Measured properties

Experiment gives IrTe (P63/mmc, NiAs type, 298 K) a unit cell of a = 3.939 Å, c = 5.386 Å.

Experiments find that MgSe (rock salt) has a unit cell of a = 5.462 Å.

Experiment gives Tl2Ba2Ca2Cu3O10 (Tl-2223, self-flux grown, nominal oxygen content) a unit cell of c = 35.9 Å.

Experiments find that TiO2 (P42/mnm, rutile, 873 K) has a unit cell of a = 4.616 Å, c = 2.977 Å.

Experiment gives Na2SnS3 (α (low-temperature), monoclinic) a unit cell of a = 6.64 Å, b = 11.499 Å, c = 13.439 Å.

Experiment gives Np (β) a unit cell of a = 4.897 Å, c = 3.388 Å.

Experiment gives PtTl (P6/mmm, CoSn type) a unit cell of a = 5.616 Å, c = 4.648 Å.

Experiments find that Li2(UO2)3(SeO3)2O2(H2O)6 (P21/c setting) has a unit cell of a = 7.521 Å, b = 7.007 Å, c = 17.328 Å.